Reported measurements

composition & method & density [g/cm³] \\
\hline
Cr2Sn3Se7 (orthorhombic, calculated from X-ray cell) & experiment & 6.1 \\
CaMn2O4 (Pbcm, marokite) & experiment & 4.6 \\
Np (298 K) & experiment & 20 \\
Ca14(PO4)8(CO3)2(H2O) (dahllite, natural fibrous crust, minor Fe and Na) & experiment & 3.1 \\
TlSr2I5 (doped with 1% Eu) & experiment & 5.3 \\
Na7AlH2(CO3)4F4 (barentsite) & experiment & 2.6 \\
Be3Al2Si6O18 (beryl) & experiment & 2.7 \\
SbI3 (yellow) & experiment & 4.8 \\
ICl (298 K) & experiment & 3.9 \\
Fe3Al2Si3O12 (almandite, 298 K) & experiment & 4.3 \\
Rb3Sb (cubic, X-ray density) & experiment & 3.6 \\
Pu (α, monoclinic, X-ray density for Pu atomic weight 244, 298 K) & experiment & 20 \\
Cu(UO2)2(SO4)2(OH)2(H2O)6 (johannite) & experiment & 3.3 \\
SiC (whisker) & experiment & 3.2 \\
Mn (β, 293 K) & experiment & 7.2 \\
CaTiSiO5 & experiment & 3.5 \\
HBO2 (III, orthorhombic) & experiment & 1.8 \\
ThSi2 (tetragonal) & experiment & 8 \\
Ag (1000 K) & experiment & 10 \\
Pb4FeSb6S14 (parajamesonite, measured specific gravity) & experiment & 5.5 \\
MgAl2O4 (Fd-3m, spinel, natural mineral, given as specific gravity) & experiment & 3.6 \\
AuSn2 (ε, orthorhombic) & experiment & 10 \\
ZrC (film, protective coating) & experiment & 6.7 \\
SiO2 (low cristobalite (α), tetragonal) & experiment & 2.3 \\
Be3Mn4(SiO4)3S (helvite) & experiment & 3.3 \\
S (α orthorhombic, 298 K) & experiment & 2.1 \\
Ag3CuS2 (jalpaite) & experiment & 6.8 \\
PbS & experiment & 7.6 \\
KNO3 (orthorhombic) & experiment & 2.1 \\
Cu3(AsO4)2 (P21/c, monoclinic) & experiment & 5.2 \\
Gd2O2S (ceramic, hexagonal, Pr-doped) & experiment & 7.3 \\
SnO (specific gravity, calcined at 300 C, 273 K) & experiment & 6.4 \\